As measured, La (double hcp, for La-La) is found to have a bond length of 3.742 Å. Te4(WCl6)2 (P-1, for Te-Te) was studied experimentally, and its bond length equals 2.688 Å. NaV2O5 (V2-O2' bond, for V-O) was studied experimentally, and its bond length equals 1.94 Å. (NH4)2PdCl4 (P4/mmm, tetragonal, for Pd-Cl) was studied experimentally, and its bond length equals 2.299 Å. As measured, HoP5O14 (Pnma, orthorhombic III, mean over coordination polyhedron, for Ho-O) is found to have a bond length of 2.321 Å. As measured, TiO2 (P42/mnm, rutile, for Ti-O) is found to have a bond length of 1.95 Å. Mg2SiO4 (β (wadsleyite), average, Mg3 site, for Mg-O) was studied experimentally, and its bond length equals 2.09 Å. As measured, FeNiN (P4/mmm, for Fe-N) is found to have a bond length of 2 Å. As measured, Al0.32Ga0.68N (film, wurtzite, for Ga-N) is found to have a bond length of 1.9504 Å. UAl8Fe4 (I4/mmm, ThMn12 type, for Fe-Fe) was studied experimentally, and its bond length equals 2.5181 Å. As measured, Ru (P63/mmc, hcp, average of the two near distances, for Ru-Ru, 298 K) is found to have a bond length of 2.67 Å. Lu (for Lu-Lu) was studied experimentally, and its bond length equals 3.435 Å.